Measured properties

Er was studied experimentally, and its melting point equals 1520 °C.

As measured, RbBr is found to have a melting point of 694 °C.

NiCl2 was studied experimentally, and its melting point equals 1000 °C.

NH4N(NO2)2 (solid) was studied experimentally, and its melting point equals 94 °C.

Fe3P (incongruent (peritectic)) was studied experimentally, and its melting point equals 1170 °C.

Li3N (hexagonal) was studied experimentally, and its melting point equals 815 °C.

As measured, GaP (congruent, under 3.2 MPa vapour pressure) is found to have a melting point of 1470 °C.

GaAs (approximate value) was studied experimentally, and its melting point equals 1240 °C.

Cs0.5K0.5 (solid solution, melting-point minimum) was studied experimentally, and its melting point equals -38 °C.

Gd2Al2O6 was studied experimentally, and its melting point equals 1980 °C.

NpF6 was studied experimentally, and its melting point equals 53 °C.

As measured, B is found to have a melting point of 2080 °C.